| Compound | Eg (eV) |
|---|---|
| PdSSe | 0.65 |
| palladium monohydride (PdH) | 0 |